{"formula": "Mg0.8Fe0.2O (magnesiowüstite, adiabatic)", "source": "experimental", "bulk modulus [GPa]": 166}
{"formula": "Ca55Mg25Cu20 (amorphous)", "source": "experimental", "bulk modulus [GPa]": 22.6}
{"formula": "NiS (powder, NiAs type)", "source": "experimental", "bulk modulus [GPa]": 156}
{"formula": "Gd3Ga5O12 (Ia-3d, garnet, from measured elastic constants)", "source": "experimental", "bulk modulus [GPa]": 168}
{"formula": "Fe (polycrystal, 298 K)", "source": "experimental", "bulk modulus [GPa]": 172}
{"formula": "Pt (298 K)", "source": "experimental", "bulk modulus [GPa]": 272.62}
{"formula": "ZrC (polycrystal, cubic, isotropic average from single-crystal data, 293 K)", "source": "experimental", "bulk modulus [GPa]": 223}
{"formula": "SiO2 (α-quartz)", "source": "experimental", "bulk modulus [GPa]": 37.7}
{"formula": "NaI (isothermal)", "source": "experimental", "bulk modulus [GPa]": 15}
{"formula": "BaB2O4 (β)", "source": "experimental", "bulk modulus [GPa]": 60.6}
{"formula": "Si3N4 (ceramic, β, isotropic polycrystal)", "source": "experimental", "bulk modulus [GPa]": 220}
{"formula": "Fe2SiO4 (adiabatic, 500 K)", "source": "experimental", "bulk modulus [GPa]": 134}
{"formula": "LiBr (cubic, from single-crystal elastic constants, 295 K)", "source": "experimental", "bulk modulus [GPa]": 25.7}
{"formula": "CaO (adiabatic, 298 K)", "source": "experimental", "bulk modulus [GPa]": 114.5}
{"formula": "Ru", "source": "experimental", "bulk modulus [GPa]": 320}
{"formula": "KI (isothermal, 75 K)", "source": "experimental", "bulk modulus [GPa]": 12.7}